The conduction band of AsI₃(S₈)₃ lies around 2.31 eV above its valence band.

For sulphur, Eg = 2.6 eV.